Experimental results

CeAl3 (from high-temperature susceptibility, for Ce) by measurement -> effective paramagnetic moment 2.6 μB
Co0.9925Ni0.0075Sb3 (polycrystal, per Ni, undoped CoSb3 susceptibility subtracted, for Ni) by measurement -> effective paramagnetic moment 1.7 μB
Dy (Curie-Weiss fit above 250 K, for Dy) by measurement -> effective paramagnetic moment 11 μB
GdAu2Si2 (for Gd) by measurement -> effective paramagnetic moment 8 μB